Reported measurements

| formula | unit cell, lab-measured |
|---|---|
| LiI (Fm-3m, α, NaCl type, 298 K) | a = 6.03 Å |
| LaNi5H3.12 (P6/mmm) | a = 5.3 Å, c = 4.07 Å |
| Cu1.8S (fluorite type, cation positions deviate slightly from fluorite) | a = 5.56 Å |
| HgGa2S4 (I-4) | c = 10.2 Å |
| YB6 (polycrystal) | a = 4.1 Å |
| ZnS (F-43m, sphalerite) | a = 5.4 Å |
| Tl2NaRhF6 (Fm-3m, powder, elpasolite) | a = 8.53 Å |
| Ca5(PO4)3OH (powder, apatite, precipitated at high pH) | a = 9.43 Å, c = 6.88 Å |
| La0.5Ce0.5Ni3.55Co0.75Mn0.4Al0.3 | a = 4.99 Å, c = 4.04 Å |
| Na2CrO4 (form II) | a = 5.86 Å, b = 9.25 Å, c = 7.14 Å |
| Bi1.6Cr0.8Nb1.6O7 (Fd-3m, pyrochlore, oxygen content 7-δ) | a = 10.45 Å |
| CuSe2 (Pa-3, pyrite, synthesized under high pressure) | a = 6.12 Å |
| Nb3Bi (Pm-3n, Cr3Si type, synthesised at high pressure and temperature) | a = 5.32 Å |
| S4N3HgCl3 | a = 6.17 Å, b = 17.37 Å, c = 9.69 Å |
| LiTb9(SiO4)6O2 (P63/m, powder, apatite) | a = 9.38 Å, c = 6.8 Å |
| GaN (hexagonal) | a = 3.19 Å, c = 5.19 Å |